Task: give the experimental result for RbI (for Rb).
Answer: vacancy migration energy 0.6 eV

Q: What vacancy migration energy has been measured for NaCl (from extrinsic diffusion slope, for Na)?
A: 0.77 eV.

Task: give the experimental result for C (diamond, for C).
Answer: vacancy migration energy 2.4 eV

Q: What vacancy migration energy has been measured for Al (Fm-3m, fcc, deduced from annealing stage III after irradiation)?
A: 0.59 eV.